Reported measurements

Task: give the experimental result for (NH4)2Ca(SO4)2(H2O) (at 589 nm, middle principal value).
Answer: refractive index 1.53

Q: What refractive index has been measured for Ca4O3Cl2(H2O)15 (at 589 nm, orthorhombic, least principal value)?
A: 1.481.